| formula | thermal conductivity [W/(m K)], measured |
|---|---|
| Al (700 K) | 239 |
| Nb0.4Ta0.6 (4.2 K) | 1.9 |
| CuCl (cubic, 300 K) | 0.8 |
| ZnS (polycrystal, hot-pressed, 447 K) | 10.88 |
| SiC (ceramic, 98% SiC with 1-2% Si, 2-5% porosity, 373 K) | 56 |
| GaAs (film, low-temperature-grown (LTG), non-stoichiometric, annealed) | 15 |
| In (tetragonal, 273 K) | 83.7 |
| Al (99.75% pure, 293 K) | 229 |
| C (graphite, bulk, in the basal plane) | 2000 |
| C (diamond) | 1489 |
| B4C (B4C type) | 27 |
| MgAl2O4 (spinel, 308 K) | 13.8 |
| C (Fd-3m, diamond, CVD-grown, 298 K) | 2100 |
| Al2O3 (ceramic, alumina of density 3.8 g/cm3, not fully dense) | 29 |
| InSe (R3m, γ, exfoliated nanoscale flake on silicon, from model fit, along c) | 0.89 |
| Fe (298 K) | 75.47 |
| Pt (373 K) | 69.5 |
| MgO (ceramic, dense ceramic) | 41.87 |
| (Zr0.5Hf0.5)0.99Ta0.01NiSn (F-43m, half-Heusler, 298 K) | 5.4 |
| Mo (99.9% purity) | 138 |
| Y (291 K) | 15.9 |
| LiYF4 (laser rod material) | 6 |
| Lu2O3 (undoped) | 12.2 |
| Al (473 K) | 225 |
| Fe (at STP) | 80.3 |
| Si3N4 (ceramic, hot-pressed, density 3.12 g/cm3, 298 K) | 29.31 |
| HfN (ceramic, 2573 K) | 44 |
| MgCO3 (polycrystal, magnesite, 298 K) | 5.83 |
| H2O (ice) | 2.31 |
| NaCl (polycrystal, rock salt pressed at 8000 atm, 273 K) | 6.3 |
| Ag (film, plating) | 422 |
| Zr (600 K) | 20.8 |